MnSO4(H2O)7 (P21/c, mallardite, calculated from X-ray cell) | measured | density 1.838 g/cm³
NaFe3Si8O20(OH)2(H2O)5 (C2/m, tuperssuatsiaite, calculated from X-ray cell) | measured | density 2.468 g/cm³
Cu5FeS4 (bornite, orthorhombic, given as specific gravity) | measured | density 5.08 g/cm³
SiC (3C) | measured | density 3.211 g/cm³
SiO2 (C2221, α-tridymite, natural mineral) | measured | density 2.26 g/cm³
Sb2O4 (orthorhombic, 298 K) | measured | density 6.64 g/cm³
CaF2 (Fm-3m, fluorite, natural green gem) | measured | density 3.18 g/cm³
Sm(NO3)3(H2O)6 (triclinic) | measured | density 2.375 g/cm³
Gd2O3 (monoclinic) | measured | density 8.298 g/cm³
KCl (Fm-3m, NaCl type) | measured | density 1.9917 g/cm³
Ca(ClO4)2 (298 K) | measured | density 2.65 g/cm³
Mn (cubic) | measured | density 7.26 g/cm³
Sb (R-3m, A7 rhombohedral (hexagonal axes), calculated from X-ray cell) | measured | density 6.68 g/cm³
Rh3Sn2S2 (trigonal) | measured | density 8.243 g/cm³
Na2CO3 (monoclinic, 293 K) | measured | density 2.533 g/cm³
Cu2GeS3 (low-temperature form) | measured | density 4.46 g/cm³